Experimental results

[lab-measured] CrSi2 (two alternative values given): melting point = 1823 K
[lab-measured] TiSi2: melting point = 1755 K
[lab-measured] SiO2 (tridymite I): melting point = 1953 K
[lab-measured] Xe (fcc): melting point = 161.2 K
[lab-measured] CuTlSe2: melting point = 678 K
[lab-measured] CrB2 (hexagonal): melting point = 2344 K
[lab-measured] AlCl3 (sublimes at 456 K): melting point = 466 K
[lab-measured] N2 (solid, at 0.1 MPa): melting point = 63.177 K
[lab-measured] AsH3: melting point = 159 K
[lab-measured] Mo3Si (Pm-3n, A15): melting point = 2293 K
[lab-measured] ZrO2 (cubic): melting point = 2980 K
[lab-measured] Ge (diamond): melting point = 1211.2 K
[lab-measured] GaSb (F-43m, zincblende): melting point = 973 K
[lab-measured] PrB6 (congruent): melting point = 2883 K
[lab-measured] UN: melting point = 3143 K
[lab-measured] CoO: melting point = 2103 K
[lab-measured] Tm: melting point = 1830 K
[lab-measured] Na2Cr2O7: melting point = 629.85 K
[lab-measured] Po: melting point = 520 K
[lab-measured] Al2O3 (R-3c, corundum): melting point = 2319 K
[lab-measured] KCl (cubic): melting point = 1045 K
[lab-measured] ThCl4: melting point = 1043 K
[lab-measured] Al2S3 (α): melting point = 1403 K
[lab-measured] SiO2 (cristobalite): melting point = 1988 K
[lab-measured] Al: melting point = 932.8 K
[lab-measured] H2 (hexagonal): melting point = 13.9 K
[lab-measured] RbBr (Fm-3m, NaCl structure): melting point = 950 K
[lab-measured] Sr2SiO4: melting point = 2598 K
[lab-measured] Pd2Si: melting point = 1670 K
[lab-measured] Cu2ZnSnS4: melting point = 1259 K
[lab-measured] MgI2 (CdI2 type): melting point = 923 K
[lab-measured] Rb: melting point = 311.1 K